Laboratory data

In the laboratory, AgBr (analysed with Debye-Hückel interactions, for Ag) shows a Frenkel pair formation energy of 1.13 eV. According to lab measurements, AgCl (rock salt, approximate value, for Ag) has a Frenkel pair formation energy of 1.35 eV. According to lab measurements, PbF2 (Fm-3m, β, fluorite, 1000 ppm Na+ doped, for F) has a Frenkel pair formation energy of 1.04 eV. In the laboratory, Cr2O3 (derived from defect equilibrium constants of doped samples via a defect model, for Cr) shows a Frenkel pair formation energy of 4.58 eV. According to lab measurements, SrF2 (Fm-3m, CaF2 type, for F) has a Frenkel pair formation energy of 2.3 eV. According to lab measurements, UO2 has a Frenkel pair formation energy of 3.4 eV. According to lab measurements, AgCl (Fm-3m, rocksalt, for Ag) has a Frenkel pair formation energy of 1.4 eV. In the laboratory, Cr2O3 (derived from defect equilibrium constants of doped samples, for Cr) shows a Frenkel pair formation energy of 4.58 eV.